Laboratory data

Q: What shear modulus has been measured for Al (polycrystal, commercial purity, annealed)?
A: 27 GPa.

Task: give the experimental result for V (polycrystal, 293 K).
Answer: shear modulus 46.69 GPa

Q: What shear modulus has been measured for Nd (298 K)?
A: 15 GPa.

Task: give the experimental result for B.
Answer: shear modulus 203 GPa

Q: What shear modulus has been measured for Rb (bcc)?
A: 0.91 GPa.

Task: give the experimental result for Ni3Sn4.
Answer: shear modulus 45 GPa

Q: What shear modulus has been measured for SiO2 (amorphous, silica glass, approximate value)?
A: 30 GPa.

Task: give the experimental result for V.
Answer: shear modulus 48 GPa

Q: What shear modulus has been measured for Te?
A: 16 GPa.

Q: What shear modulus has been measured for As2Se3 (amorphous, solid-like (unrelaxed) modulus of the glass)?
A: 7 GPa.

Task: give the experimental result for Ni (polycrystal, 298 K).
Answer: shear modulus 73.55 GPa

Q: What shear modulus has been measured for Pt0.826Rh0.174 (10 wt% Rh, 298 K)?
A: 78 GPa.

Task: give the experimental result for Pr (polycrystal, 298 K).
Answer: shear modulus 15 GPa

Task: give the experimental result for GaP (F-43m, zincblende, isotropic polycrystal average).
Answer: shear modulus 58 GPa

Q: What shear modulus has been measured for W?
A: 160 GPa.

Q: What shear modulus has been measured for CsBr (polycrystal, Hill average computed from single-crystal elastic constants, 300 K)?
A: 8.8 GPa.

Q: What shear modulus has been measured for Si3N4 (β)?
A: 123 GPa.

Task: give the experimental result for Ag (Fm-3m, fcc, 300 K).
Answer: shear modulus 26.8 GPa

Task: give the experimental result for Pr (298 K).
Answer: shear modulus 14 GPa

Q: What shear modulus has been measured for SiC (α)?
A: 200 GPa.

Task: give the experimental result for MnO (polycrystal, 298 K).
Answer: shear modulus 67 GPa

Q: What shear modulus has been measured for VC0.88?
A: 160 GPa.

Task: give the experimental result for W (isotropic aggregate, 293 K).
Answer: shear modulus 161 GPa

Q: What shear modulus has been measured for CaSrZnYbLi0.55Mg0.45 (amorphous)?
A: 6.28 GPa.